Experimental results

- AlN (hexagonal, 298 K): formation enthalpy (measured) -318 kJ/mol
- SnO2 (tetragonal, 298 K): formation enthalpy (measured) -580.7 kJ/mol